{"formula": "SmSO4 (BaSO4 type)", "source": "measured", "unit cell": "a = 8.45 Å, b = 5.38 Å, c = 6.91 Å"}
{"formula": "Fe0.2Mo0.8As (MnP type)", "source": "measured", "unit cell": "a = 5.977 Å, b = 3.364 Å, c = 6.4 Å"}